composition, source, diffusion coefficient [cm²/s]
"Si (for Bi, 1473 K)", experimental, 2e-13
"Ag0.655Cu0.345I (for Cu, 573 K)", experimental, 1.3e-05
"V0.05Zr0.775Ti0.175 (main ternary interdiffusion coefficient, Ti solvent-fixed frame, for V, 1073 K)", experimental, 1.24e-09
"Si (for Mn, 1429 K)", experimental, 4e-06
"Ge (approximate effective (gross) diffusivity, nearly temperature independent, dislocated crystal, for Cu, 973 to 1173 K)", experimental, 3e-05
"Ag0.9201Zn0.0799 (effective (chemical) diffusion coefficient, for Zn, 1023 K)", experimental, 4.6e-09
"LiNi0.33Mn0.33Co0.33O2 (layered, approximate, for Li, 323 K)", experimental, 7e-09
"V (for V, 1570 K)", experimental, 2.01e-11
"SiC (effective, fast branch, for Be, 2573 K)", experimental, 1e-07
"Ag0.45Cu0.55I (interdiffusion, for Cu, 613 K)", experimental, 1.3e-05
"TiFe2 (intrinsic diffusion coefficient in couple, for Ti, 1373 K)", experimental, 3.3e-12
"GaAs (deuterium in heavily doped n-type, may be trap-limited, for D, 513 K)", experimental, 4e-12
"(Ca0.8Sr0.2)3Co4O9 (ceramic, tracer D*, oxygen nonstoichiometric (O9+delta), for O, 877 K)", experimental, 3e-10
"Co0.698Fe0.302 (polycrystal, for Ni, 1409 K)", experimental, 1.15e-11
"Pb (initial concentration 2 at% Mg, for Mg, 543 K)", experimental, 1.3e-09
"Zn16.4Cd8.5Ag75.1 (ternary interdiffusion, main coefficient, Ag as solvent, solvent-fixed frame, for Cd, 873 K)", experimental, 5.5e-10